Researchers measured Zr and found that its pressure derivative of the bulk modulus is 3.1.

When W is measured, the pressure derivative of the bulk modulus is 4.33.

When NaCl (isothermal) is measured, the pressure derivative of the bulk modulus is 5.01.

When HgO is measured, the pressure derivative of the bulk modulus is 7.

Researchers measured Rb and found that its pressure derivative of the bulk modulus is 4.15.

When Mg2SiO4 (Fd-3m, ringwoodite, isothermal, converted from adiabatic) is measured, the pressure derivative of the bulk modulus is 4.7.

Researchers measured Au (isothermal, zero pressure) and found that its pressure derivative of the bulk modulus is 6.56.

Researchers measured C70 (mcc, 236 K) and found that its pressure derivative of the bulk modulus is 15.

When Fe2O3 (R-3c, polycrystal, hematite, adiabatic bulk modulus) is measured, the pressure derivative of the bulk modulus is 4.53.

Researchers measured KCl (isothermal pressure derivative of adiabatic modulus, 298 K) and found that its pressure derivative of the bulk modulus is 5.33.

When KCl (Fm-3m, NaCl structure, 295 K) is measured, the pressure derivative of the bulk modulus is 5.46.

Researchers measured As4S3 (β, isothermal, 298 K) and found that its pressure derivative of the bulk modulus is 5.5.

When GaAs (6-coordinate, high-pressure phase) is measured, the pressure derivative of the bulk modulus is 4.8.

When MoN is measured, the pressure derivative of the bulk modulus is 3.5.

Researchers measured Pb (Im-3m, bcc, high-pressure phase, extrapolated to zero pressure) and found that its pressure derivative of the bulk modulus is 7.16.

Researchers measured NaCl (298 K) and found that its pressure derivative of the bulk modulus is 5.3.

Researchers measured Pb (195 K) and found that its pressure derivative of the bulk modulus is 5.447.

When LiBr (Fm-3m, NaCl structure, isothermal, dB_T/dP, 298 K) is measured, the pressure derivative of the bulk modulus is 5.68.

When (Mg0.91Fe0.09)2SiO4 (Fd-3m, ringwoodite, isothermal, K0 fixed at 187 GPa, Anderson gold pressure scale, 300 K) is measured, the pressure derivative of the bulk modulus is 4.3.

Researchers measured NaNO2 and found that its pressure derivative of the bulk modulus is 4.3.

Researchers measured SiO2 (P42/mnm, stishovite, bulk modulus fixed at 306 GPa, 298 K) and found that its pressure derivative of the bulk modulus is 2.8.

When Zr is measured, the pressure derivative of the bulk modulus is 2.05.

Researchers measured CaMgSi2O6 (C2/c, diopside, 298 K) and found that its pressure derivative of the bulk modulus is 6.2.

When MgO (isothermal) is measured, the pressure derivative of the bulk modulus is 3.89.

Researchers measured Mg3Al2Si3O12 (Ia-3d, garnet, from high-pressure experiments) and found that its pressure derivative of the bulk modulus is 4.5.

When AgBr (adiabatic value corrected to isothermal, 295 K) is measured, the pressure derivative of the bulk modulus is 7.16.

Researchers measured AlAs and found that its pressure derivative of the bulk modulus is 4.7.

Researchers measured InP (F-43m, zincblende) and found that its pressure derivative of the bulk modulus is 4.

When Ta is measured, the pressure derivative of the bulk modulus is 3.25.

When Mg (P63/mmc, hcp, 300 K) is measured, the pressure derivative of the bulk modulus is 4.05.

When PbF2 (cubic, adiabatic, 296 K) is measured, the pressure derivative of the bulk modulus is 7.13.

When CaO (Fm-3m, polycrystal, lime, isothermal modulus, 98% dense, 298 K) is measured, the pressure derivative of the bulk modulus is 5.26.